Ir4Ge5 (P-4c2) | lab-measured | unit cell a = 5.615 Å, c = 18.308 Å
LiHg (Pm-3m, B2) | lab-measured | unit cell a = 3.286 Å
CsZnHoSe3 (orthorhombic, 153 K) | lab-measured | unit cell a = 4.128 Å, b = 15.814 Å, c = 10.897 Å
Co0.79Ir0.21 (P63/mmc, film, hcp, c-axis oriented sputtered film, undoped) | lab-measured | unit cell c = 4.135 Å
Gd2Mo3O12 (P-421m, HT-form, tetragonal) | lab-measured | unit cell a = 7.393 Å, c = 10.67 Å
Ga2O3 (R-3c, corundum type) | lab-measured | unit cell a = 4.98 Å, c = 13.49 Å
NbC (Fm-3m, powder, NaCl type, 301 K) | lab-measured | unit cell a = 4.471 Å
HoCu3Mn4O12 (Im-3, CaCu3Mn4O12 type) | lab-measured | unit cell a = 7.256 Å
La0.667TiO2.870 (P4/mmm, tetragonal A-site-deficient perovskite) | lab-measured | unit cell a = 3.898 Å, c = 7.795 Å
Ca0.89Sr0.11C2O4(H2O) (powder, whewellite) | lab-measured | unit cell a = 6.312 Å, b = 14.654 Å, c = 10.176 Å
Zr3Si2 (P4/mbm, U3Si2 type) | lab-measured | unit cell a = 7.082 Å
Ni5P4 (P63mc, Ni5P4 type, annealed at 700 C, with NiP2) | lab-measured | unit cell a = 6.792 Å, c = 10.985 Å
Ca2.59Na1.06K0.10Al6.29Si17.71O48(H2O)15.74 (epistilbite) | lab-measured | unit cell a = 9.08 Å, b = 17.74 Å, c = 10.25 Å
Sr2La2CuTi3O12 (B-site layer-ordered quadruple perovskite) | lab-measured | unit cell a = 3.91 Å, c = 15.794 Å
TiAl (P4/mmm, primitive tetragonal setting) | lab-measured | unit cell a = 2.832 Å
Nb0.8Ru0.2 (Im-3m, bcc) | lab-measured | unit cell a = 3.23 Å